composition & method & effective paramagnetic moment [μB] \\
\hline
NaVF3 (distorted perovskite, for V) & experiment & 3.7 \\
LiCrO2 (R-3m, polycrystal, α-NaFeO2 type, fitted above 400 K, for Cr) & experiment & 3.57 \\
Eu3O4 (Pnma, CaFe2O4 type, average over Eu2+ and Eu3+, for Eu) & experiment & 5.3 \\
TmCo2B2C (for Tm) & experiment & 7.6 \\
RbO2 (II, per O2- ion, Curie-Weiss fit, for O) & experiment & 2.05 \\
Tm2Co7B3 (for Co) & experiment & 2.31 \\
PtF6 (susceptibility almost independent of temperature, for Pt, 298 K) & experiment & 1.3 \\
Dy (for Dy, along c) & experiment & 10.64 \\
Ce0.1Co4Sb12 (filled skutterudite, for Ce) & experiment & 2.48 \\
NaMoF6 (from Curie-Weiss fit, for Mo) & experiment & 1.66 \\
EuS (for Eu, 16 to 300 K) & experiment & 8.05 \\
Pr (Curie-Weiss fit above 100 K, for Pr) & experiment & 3.56 \\